{"formula": "GaN (film, deep level correlated with Fe concentration, in AlGaN/GaN HEMT growth, for Fe)", "source": "experimental", "defect level below the conduction band [eV]": 0.57}
{"formula": "GaN (Mg-related deep trap, for Mg)", "source": "experimental", "defect level below the conduction band [eV]": 0.597}
{"formula": "Si (Fd-3m, diamond, donor, for Sb)", "source": "experimental", "defect level below the conduction band [eV]": 0.039}
{"formula": "Si (acceptor, interstitial (uncertain), for Os)", "source": "experimental", "defect level below the conduction band [eV]": 0.22}
{"formula": "GaAs (donor, on Ga site, for Ge)", "source": "experimental", "defect level below the conduction band [eV]": 0.0061}
{"formula": "SiC (P63mc, 6H, acceptor, V4+/V3+, approximate, for V)", "source": "experimental", "defect level below the conduction band [eV]": 0.85}
{"formula": "SiC (film, 4H, donor, hexagonal site, sublimation-grown film, net doping 2e17 cm-3, for N)", "source": "experimental", "defect level below the conduction band [eV]": 0.033}
{"formula": "Y3Al2Ga3O12 (electron trap depth, Yb3+, Ce3+ codoped, for Yb)", "source": "experimental", "defect level below the conduction band [eV]": 1.01}
{"formula": "SiC (P63mc, film, 4H, acceptor, cubic Si site, for Ti)", "source": "experimental", "defect level below the conduction band [eV]": 0.17}
{"formula": "C (Fd-3m, diamond, deep donor, isolated substitutional N, for N)", "source": "experimental", "defect level below the conduction band [eV]": 1.7}
{"formula": "SnO2 (donor, for O vacancy)", "source": "experimental", "defect level below the conduction band [eV]": 0.15}
{"formula": "Si (DLTS peak E170, for titanium-hydrogen complex)", "source": "experimental", "defect level below the conduction band [eV]": 0.31}